Nd (P63/mmc, dhcp, cubic sites, modulation amplitude, below 7.5 K, for Nd, in the basal plane) by measurement -> ordered moment 1.8 μB
Fe4N (face-centre site, for Fe) by measurement -> ordered moment 2 μB
CoO (NaCl type, tetragonally distorted, for Co) by measurement -> ordered moment 3.6 μB
UIrGe (Pnma, TiNiSi type, for U) by measurement -> ordered moment 0.36 μB
Co (spin moment, 3d plus 4s, for Co) by measurement -> ordered moment 1.71 μB
CoPt (P4/mmm, CuAuI type, atomically ordered, for Pt) by measurement -> ordered moment 0.25 μB
Nd0.45Y0.55MnO3 (b component amplitude of incommensurate cycloid, for Mn, along b, 2 K) by measurement -> ordered moment 3.34 μB
HoBa2Cu4O8 (powder, saturation, for Ho, along a) by measurement -> ordered moment 1.5 μB
Fe4N (Pm-3m, γ', Fe(II) face-centre site, neutron or hyperfine field, for Fe) by measurement -> ordered moment 2.01 μB
Ni3Mn (Pm-3m, Cu3Au type, ordered state, for Ni) by measurement -> ordered moment 0.47 μB
UO2 (Fm-3m, fluorite, for U, 0 K) by measurement -> ordered moment 1.8 μB
YbMo6S8 (Chevrel phase, on Yb3+ ions only, about half of the Yb, for Yb) by measurement -> ordered moment 1.7 μB